## Ho (P63/mmc, hcp, 300 K)
Measured results
bulk modulus: 41.3 GPa

## Fe2SiO4 (Fd-3m, ringwoodite, isothermal, converted from adiabatic)
Measured results
bulk modulus: 200 GPa

## CsBr (Pm-3m, CsCl structure, isothermal, 300 K)
Measured results
bulk modulus: 14.68 GPa

## KAlSi3O8 (microcline)
Measured results
bulk modulus: 63 GPa

## KF (cubic, derived from single-crystal elastic constants, 298 K)
Measured results
bulk modulus: 31.1 GPa

## (Y2O3)0.91(ThO2)0.09 (polycrystal, cubic, adiabatic, 298 K)
Measured results
bulk modulus: 141.43 GPa

## MgAl2O4 (adiabatic, 298 K)
Measured results
bulk modulus: 197.2 GPa

## Mn2SiO4 (olivine)
Measured results
bulk modulus: 131 GPa

## CaAl2Si2O8 (P-1, anorthite)
Measured results
bulk modulus: 80 GPa

## Gd2Zr2O7 (Fd-3m, pyrochlore)
Measured results
bulk modulus: 178 GPa

## In
Measured results
bulk modulus: 38 GPa

## CaO (adiabatic, 1200 K)
Measured results
bulk modulus: 98.7 GPa

## Cu (Fm-3m, fcc, 298 K)
Measured results
bulk modulus: 138 GPa

## Nd
Measured results
bulk modulus: 32.6 GPa

## Al (isothermal, 513 K)
Measured results
bulk modulus: 68.3 GPa

## GaP (F-43m)
Measured results
bulk modulus: 89.3 GPa